Experimental results

## Cr2O3 (film, α, corundum, approximate, (0001) thin film under 1 nm Co)
Experimental results
Néel temperature: 280 K

## YBa2Cu2.8Co0.2O6.48 (powder, Cu2 plane-site ordering, approximate)
Experimental results
Néel temperature: 374 K